Measured properties

UO2 (fused UO2, annealed in vacuum, apparent, for Xe, 1473 to 1773 K) | experimental | activation energy of diffusion 120 kcal/mol
Au0.65Ni0.35 (polycrystal, for Au) | experimental | activation energy of diffusion 42.7 kcal/mol
Co0.9974Si0.0026 (for Co, 1051 to 1321 K) | experimental | activation energy of diffusion 65.4 kcal/mol
TiO2 (P42/mnm, rutile, for Ti) | experimental | activation energy of diffusion 57 kcal/mol
Ti (polycrystal, β, low-activation-energy term of two-exponential fit, for Sn, 1223 to 1873 K) | experimental | activation energy of diffusion 31.6 kcal/mol
CaTiO3 (perovskite, anhydrous, gas exchange, for O) | experimental | activation energy of diffusion 74.8 kcal/mol
SiO2 (amorphous, for He) | experimental | activation energy of diffusion 6.6 kcal/mol
Fe0.82V0.18 (polycrystal, paramagnetic, for Fe, 1153 to 1473 K) | experimental | activation energy of diffusion 61.7 kcal/mol
Ge (for O) | experimental | activation energy of diffusion 46.5 kcal/mol
Al2O3 (polycrystal, for Al, 1943 to 2178 K) | experimental | activation energy of diffusion 114 kcal/mol
KCl (sylvite, synthetic, for Ar) | experimental | activation energy of diffusion 42 kcal/mol
Au0.83Ag0.17 (198Au tracer, for Au, 985 to 1274 K) | experimental | activation energy of diffusion 43.05 kcal/mol
Fe0.745Mn0.255 (polycrystal, for Mn, 983 to 1573 K) | experimental | activation energy of diffusion 60.1 kcal/mol
Nb0.26U0.74 (interdiffusion, for Nb-U, 1165 to 1398 K) | experimental | activation energy of diffusion 60.4 kcal/mol
U (polycrystal, gamma, for Mn, 1060 to 1212 K) | experimental | activation energy of diffusion 13.88 kcal/mol
ZrNaH(PO4)2(H2O)5 (powder, self-diffusion, low-temperature stage, for Na) | experimental | activation energy of diffusion 7.2 kcal/mol
Nb0.05Ti0.95 (polycrystal, for Nb, 1123 to 1573 K) | experimental | activation energy of diffusion 29.9 kcal/mol
Se (polycrystal, for Te) | experimental | activation energy of diffusion 12.3 kcal/mol
Al2O3 (self-diffusion, for O, 1773 to 2073 K) | experimental | activation energy of diffusion 152 kcal/mol
TiO1.006 (high-temperature form, defective NaCl structure, for Ti) | experimental | activation energy of diffusion 65 kcal/mol
Co (high-temperature self-diffusion, for Co) | experimental | activation energy of diffusion 61.9 kcal/mol
Fe0.9853Mo0.0147 (polycrystal, paramagnetic range, for Fe, 953 to 1173 K) | experimental | activation energy of diffusion 63.1 kcal/mol
Li2Si3O7 (amorphous, glass, below Tg, for Na) | experimental | activation energy of diffusion 26.65 kcal/mol
Fe (bcc, for Fe) | experimental | activation energy of diffusion 57.4 kcal/mol
Fe (polycrystal, δ, for P, 1643 to 1733 K) | experimental | activation energy of diffusion 55 kcal/mol
Pb (lattice self-diffusion, for Pb) | experimental | activation energy of diffusion 26 kcal/mol
Pt (chemical diffusion, 0-14.9 at% Ni, for Ni, 1316 to 1674 K) | experimental | activation energy of diffusion 43.1 kcal/mol
Na2Si3O7 (amorphous, glass, self-diffusion, for Na, 523 to 723 K) | experimental | activation energy of diffusion 15.4 kcal/mol
Li (Im-3m, bcc, high-temperature term of two-exponential fit, for Li) | experimental | activation energy of diffusion 15.9 kcal/mol
Ni0.9686Mo0.0314 (for Co, 1323 to 1523 K) | experimental | activation energy of diffusion 66 kcal/mol
Mo0.65W0.35 (for Mo, 1773 to 2673 K) | experimental | activation energy of diffusion 85 kcal/mol
Ti (polycrystal, beta, low-energy term of two-exponential fit, for Sn, 1223 to 1873 K) | experimental | activation energy of diffusion 31.6 kcal/mol